Reported measurements

[lab-measured] Ni3Sn4 (powder, Ni3Sn4 type): unit cell = a = 12.434 Å
[lab-measured] MnB (FeB type): unit cell = a = 5.56 Å, b = 2.977 Å, c = 4.145 Å
[lab-measured] AlN (powder, self-propagating synthesis powder): unit cell = a = 3.115 Å, c = 4.984 Å
[lab-measured] LuTiO3 (orthorhombic): unit cell = a = 5.274 Å, b = 5.633 Å, c = 7.58 Å
[lab-measured] NaGe (monoclinic): unit cell = a = 12.33 Å, b = 6.7 Å, c = 11.42 Å
[lab-measured] K2Hg3Sn2S8 (α, orthorhombic): unit cell = c = 8.431 Å
[lab-measured] EuGe (CrB type): unit cell = b = 11.194 Å
[lab-measured] ZrNi2 (Fd-3m, C15): unit cell = a = 6.915 Å
[lab-measured] YOF (R-3m, rhombohedral, hexagonal axes, stoichiometric): unit cell = a = 3.797 Å, c = 18.89 Å
[lab-measured] EuBa2Cu3O7 (orthorhombic 123): unit cell = a = 3.851 Å
[lab-measured] TaS3 (monoclinic): unit cell = a = 9.515 Å, b = 3.341 Å, c = 14.912 Å
[lab-measured] CoSO4H2O: unit cell = a = 7.479 Å, b = 7.582 Å, c = 6.971 Å
[lab-measured] Rb2Pd3Se4 (orthorhombic, K2Pd3Se4 type): unit cell = a = 11.076 Å, b = 27.092 Å, c = 6.351 Å
[lab-measured] Ta (P42/mnm, β): unit cell = a = 10.194 Å, c = 5.313 Å
[lab-measured] PrAuSn (P63/mmc, powder, CaIn2 type): unit cell = a = 4.71 Å, c = 7.64 Å
[lab-measured] PrBa2Cu2.7Co0.3O7 (ceramic, oxygen content 7-δ): unit cell = a = 3.918 Å, b = 3.921 Å, c = 11.729 Å
[lab-measured] (XeF5)(UF6) (orthorhombic): unit cell = a = 9.39 Å, b = 19.86 Å, c = 8.41 Å
[lab-measured] Zn4O(BO2)6 (I-43m, cubic): unit cell = a = 7.48 Å
[lab-measured] BaB6 (cubic hexaboride): unit cell = a = 4.268 Å
[lab-measured] PbHgCu3BiSe5 (petrovicite): unit cell = a = 16.176 Å, b = 14.684 Å, c = 4.331 Å
[lab-measured] Ta3Ge (P42/n, low-temperature, Ti3P type): unit cell = a = 10.28 Å, c = 5.22 Å
[lab-measured] NbSn2 (CuMg2 type, orthorhombic): unit cell = a = 5.648 Å
[lab-measured] La1.5Dy1.5Si1.66Se7 (hexagonal): unit cell = a = 10.595 Å, c = 5.998 Å
[lab-measured] Ag2CdGeS4 (orthorhombic): unit cell = a = 8.044 Å